Experimental results

By experiment, one obtains for Si (donor (0/+), interstitial, for Mn) a defect level below the conduction band of 0.42 eV.
By experiment, one obtains for Ge (donor, (0/+), Q2 centre, for self-interstitial) a defect level below the conduction band of 0.04 eV.
By experiment, one obtains for InP (donor, Ti4+/Ti3+, for Ti) a defect level below the conduction band of 0.63 eV.
Measurements on SiC (4H, donor, Z0/Z+ transition, for Z1/Z2 defect (carbon vacancy related)) yield a defect level below the conduction band of 0.4 eV.
Measurements on Si (donor, (0/+), E1 centre, proposed assignment, for self-interstitial) yield a defect level below the conduction band of 0.39 eV.
By experiment, one obtains for KF (thermal ionization energy of F' centre, from thermal lifetime, for F' centre (anion vacancy with two electrons)) a defect level below the conduction band of 0.77 eV.
By experiment, one obtains for C (film, diamond, donor, photoionization energy from cross-section fit, epitaxial film, for P) a defect level below the conduction band of 0.6 eV.
Measurements on SnO2 (P42/mnm, rutile, donor, donor density 9.2e15 cm-3, for Sb) yield a defect level below the conduction band of 0.034 eV.
By experiment, one obtains for GaP (deep donor on P site, first electron state, approximate, for O) a defect level below the conduction band of 0.9 eV.
Measurements on FeF3 (film, for fluorine deficiency) yield a defect level below the conduction band of 1.1 eV.
By experiment, one obtains for TiO2 (donor, approximate ionization energy, for Nb) a defect level below the conduction band of 0.05 eV.
Measurements on GaN (donor, tentatively Ga site, for C) yield a defect level below the conduction band of 0.4 eV.
By experiment, one obtains for Si (acceptor (-/0), for Fe-B pair) a defect level below the conduction band of 0.2 eV.
Measurements on CdTe (double acceptor, second charged state, for Cd vacancy complex) yield a defect level below the conduction band of 0.06 eV.
Measurements on Si (double donor, shallower level, Czochralski Si, for oxygen-related thermal donor) yield a defect level below the conduction band of 0.06 eV.
By experiment, one obtains for GaAs (deep acceptor, thermal activation energy from slope of ln(nT^-3/2), for Cr) a defect level below the conduction band of 0.81 eV.
Measurements on Si (for MnB complex) yield a defect level below the conduction band of 0.54 eV.
By experiment, one obtains for SrSi2O2N2 (electron trap, 3+/2+ transition, Sr site, for Er) a defect level below the conduction band of 0.9 eV.
Measurements on Si (for vacancy-phosphorus pair (E-center)) yield a defect level below the conduction band of 0.4 eV.
By experiment, one obtains for Ge (donor, for Se, 300 K) a defect level below the conduction band of 0.28 eV.
By experiment, one obtains for Si (electron-irradiated, for phosphorus-vacancy pair) a defect level below the conduction band of 0.44 eV.
Measurements on Si (electronic state of oxygen-precipitation stacking fault, from Fermi level at contrast transition, for extrinsic stacking fault) yield a defect level below the conduction band of 0.1 eV.
Measurements on Si (donor, singly ionized pair (+/2+), for S pair) yield a defect level below the conduction band of 0.37 eV.
Measurements on Si (electron-irradiated silicon, for A center (radiation defect including an oxygen atom)) yield a defect level below the conduction band of 0.16 eV.
Measurements on CaF2 (divalent rare-earth ion, photoionization threshold, for Tm, 300 K) yield a defect level below the conduction band of 2.95 eV.
Measurements on GaP (isoelectronic trap, Mg on Ga site, O on P site, for Mg-O pair) yield a defect level below the conduction band of 0.15 eV.
By experiment, one obtains for GaP (donor, for Si, 4 K) a defect level below the conduction band of 0.08 eV.
Measurements on Si (for MnB complex) yield a defect level below the conduction band of 0.55 eV.
Measurements on Si (irradiated material, for oxygen-vacancy pair) yield a defect level below the conduction band of 0.17 eV.
By experiment, one obtains for Si (acceptor, defect configuration uncertain, for Ag) a defect level below the conduction band of 0.54 eV.
By experiment, one obtains for Ge (second level of triple acceptor, for Ag) a defect level below the conduction band of 0.28 eV.
By experiment, one obtains for Si (n-type float-zone Si, for C-H complex) a defect level below the conduction band of 0.16 eV.